compound	resistivity (lab-measured) [μΩ cm]
W (bcc)	5.6
Cu0.805Zn0.195 (80 wt% Cu, 400 K)	6.17
Pu (I4/mmm, δ', 735 K)	102.1
Pt0.432Cu0.568 (disordered solid solution)	83.3
Al0.1103Cu0.8897 (300 K)	9.68
Ti (film, CMOS thermistor thin film, 300 K)	120
Er (hexagonal, 298 K)	86
Ag (commercially pure, 298 K)	1.59
Gd0.54V0.46 (amorphous, 298 K)	174
Nb4AlC3 (P63/mmc, ceramic, Ti4AlN3 type, electrical conductivity, 300 K)	75.2
Ir (293 K)	5.07
Zr (reactor grade 702, commercial purity, 298 K)	39.7